N2O5 (solid, 298 K) | experimental | formation enthalpy -42.71 kJ/mol
ThB4 (P4/mbm, 298 K) | experimental | formation enthalpy -217 kJ/mol
Fe1.04Se (β, 298 K) | experimental | formation enthalpy -69.6 kJ/mol
Cu(NO3)2 (298 K) | experimental | formation enthalpy -303 kJ/mol
WS2 (P63/mmc, C7, 298.15 K) | experimental | formation enthalpy -259.4 kJ/mol
Mn(OH)2 (298 K) | experimental | formation enthalpy -695 kJ/mol
HgCl2 (298 K) | experimental | formation enthalpy -230 kJ/mol
CuCl2(H2O)2 (298 K) | experimental | formation enthalpy -821 kJ/mol
LiFeO2 (cubic, 298 K) | experimental | formation enthalpy -769 kJ/mol
BeAl2O4 (298 K) | experimental | formation enthalpy -2280 kJ/mol
DyCl3 (monoclinic) | experimental | formation enthalpy -999 kJ/mol
Ba(BrO3)2(H2O) (monoclinic) | experimental | formation enthalpy -1003 kJ/mol
NaCl (298 K) | experimental | formation enthalpy -411 kJ/mol
BaBr2 (orthorhombic, 298 K) | experimental | formation enthalpy -757.7 kJ/mol
CeO2 | experimental | formation enthalpy -1091 kJ/mol
CuCl2 (298 K) | experimental | formation enthalpy -205.8 kJ/mol
PbBi2Te4 | experimental | formation enthalpy -150 kJ/mol
Tm(NO3)3(H2O)5 (pentahydrate) | experimental | formation enthalpy -2721.1 kJ/mol
Fe2P (298 K) | experimental | formation enthalpy -163 kJ/mol
SeCl4 (298 K) | experimental | formation enthalpy -192.9 kJ/mol
Ce3S4 (cubic, 298 K) | experimental | formation enthalpy -1652.7 kJ/mol
Mg2V2O7 (298 K) | experimental | formation enthalpy -2834.5 kJ/mol
LiHF2 (298 K) | experimental | formation enthalpy -945.3 kJ/mol
U2O3F6 (298.15 K) | experimental | formation enthalpy -3579.2 kJ/mol
MoSi2 | experimental | formation enthalpy -132 kJ/mol
BeCO3 | experimental | formation enthalpy -1024 kJ/mol
PbBr2 | experimental | formation enthalpy -278.7 kJ/mol
Na2Si2O5 (298 K) | experimental | formation enthalpy -2410 kJ/mol
As2O3 (octahedral, 298 K) | experimental | formation enthalpy -655.2 kJ/mol
BeO (solid-1, 298 K) | experimental | formation enthalpy -598.73 kJ/mol
FeS2 (marcasite) | experimental | formation enthalpy -154.8 kJ/mol
H2SeO3 (298 K) | experimental | formation enthalpy -524.46 kJ/mol